Al2Mg3 is a metal, with no bandgap. AgMg has a bandgap of 0 eV. It is a metal.